Values from experiment

Researchers measured Th7Fe3 (approximate value) and found that its superconducting temperature is 2 K.
Researchers measured Sm1.3Ba1.7Cu3O7 (ceramic, oxygenated, quenched in air, oxygen content nominal) and found that its superconducting temperature is 33 K.
Researchers measured YBa2(Cu0.995Zn0.005)3O7 and found that its superconducting temperature is 87 K.
When PdH0.81 (Fm-3m, NaCl type, features of a transition only, not clear-cut) is measured, the superconducting temperature is 2.5 K.
Researchers measured Zr (amorphous) and found that its superconducting temperature is 3.5 K.
When Mo0.57Re0.43 (bcc) is measured, the superconducting temperature is 12 K.
When Nb0.85Mo0.15 (bcc) is measured, the superconducting temperature is 5.3 K.
When TlBa2Ca2Cu3O9 (nominal oxygen content) is measured, the superconducting temperature is 110 K.